Values from experiment

| composition | formation enthalpy [kJ/mol], experimental |
|---|---|
| TiC (face-centred cubic, 298 K) | -183.8 |
| Cu3Sn | -30.1 |
| AlCl3 (298 K) | -697 |
| NaI(H2O)2 (298 K) | -883 |
| KClO4 (298 K) | -430.1 |
| Cu2O (298 K) | -173.29 |
| Tl2O (298 K) | -167.4 |
| Na2Se (298 K) | -341.4 |
| Sn(SO4)2 (298 K) | -1644.2 |
| Co(NH3)5ICl2 | -930.1 |
| B4C (rhombohedral, 298 K) | -72 |
| GeTe (298 K) | -32.64 |
| Li3N | -155 |
| Bi2S3 (Pnma) | -143.2 |
| TiO (cubic, 298 K) | -519 |
| MnWO4 (298 K) | -1306 |
| Ag2PtBr6 (298 K) | -398 |
| Al2O3 (R-3c, α, 298 K) | -1670.6 |
| KH (cubic) | -58 |
| NaN3 (298 K) | 21.25 |
| PbO (Pca21, massicot, orthorhombic, 298 K) | -217.8 |
| Fe3O4 (Fd-3m, magnetite, 298 K) | -1121.6 |
| BeO (298 K) | -599 |
| Hg2Br2 | -213.2 |
| In2O3 (C-type rare-earth oxide (bixbyite), 298 K) | -926 |
| Tl2O (298 K) | -167.47 |
| (NH4)3PO4 | -1681 |
| AgI (iodyrite, 298.15 K) | -62.01 |
| VN (298 K) | -217 |
| Cu(NO3)2 (298 K) | -302.98 |
| EuBr2 (P4/n, tetragonal, 298.15 K) | -719.6 |
| Th2S3 (298 K) | -1083.7 |